compound & method & interstitial migration energy [eV] \\
\hline
AgCl (defect interactions neglected, for Ag) & experiment & 0.134 \\
AgCl (corrected for defect association, for Ag) & experiment & 0.14 \\